Experimental results

- Ge (film, at 1540 nm, evaporated): refractive index (measured) 4.5
- NaCaSr3Y(CO3)6(H2O)3 (at 589 nm, donnayite, greatest principal value): refractive index (measured) 1.7
- Sb2S3 (film, at 1000 nm): refractive index (measured) 2.7
- ZnSe (F-43m, at 5300 nm, zincblende): refractive index (measured) 2.4
- MnSO4(H2O) (C2/c, at 589 nm, szmikite, least principal value): refractive index (measured) 1.6
- Li2Si2O5 (polycrystal, average index, glass crystallized 10 h at 600-800 C): refractive index (measured) 1.6
- Al4C3 (R-3m, at 589 nm, along c, 293 K): refractive index (measured) 2.8
- CaSnOSiO4 (at 589 nm, least principal value): refractive index (measured) 1.8